Laboratory data

Experiment gives Sr2TbRuO6 (double perovskite) a Néel temperature of 41 K.